Values from experiment

- CuI (α, cubic): unit cell (measured) a = 6.15 Å
- UO2(NO3)2(H2O)6: unit cell (measured) a = 13.197 Å, b = 8.035 Å, c = 11.467 Å